Reported measurements

compound	formation enthalpy (measured) [kcal/mol]
Hg2(NO3)2(H2O)2 (298 K)	-206.9